Laboratory data

- Cu3AsS4 (Pmn21, for Cu-S): bond length (lab-measured) 2.3 Å
- KAu(NO3)4 (monodentate nitrate, for Au-O): bond length (lab-measured) 2 Å
- CeO2 (Fm-3m, fluorite, for Ce-O): bond length (lab-measured) 2.3 Å
- VSb (P63/mmc, NiAs type, for V-V): bond length (lab-measured) 2.7 Å
- KNaPt(CN)4(H2O)3 (C1-N1, within cyanide, for C-N): bond length (lab-measured) 1.1 Å
- Rb (for Rb-Rb): bond length (lab-measured) 4.9 Å
- KAlSi3O8 (P-1, microcline, mean of T1m site, for Si-O): bond length (lab-measured) 1.6 Å
- Mg(PO2Cl2)2(POCl3)2 (P-1, P(1)-Cl(2), POCl3 group, for P-Cl): bond length (lab-measured) 1.9 Å
- FeS2 (marcasite, for S-S): bond length (lab-measured) 2.2 Å
- (NH4)2InCl5(H2O) (for In-O): bond length (lab-measured) 2.2 Å
- CaSO4(H2O)2 (water H2, for O-H): bond length (lab-measured) 0.98 Å
- Ti3O5 (C2/m, low-temperature monoclinic, shortest Ti-O distance, Ti(2)-O(5), for Ti-O, 293 K): bond length (lab-measured) 1.8 Å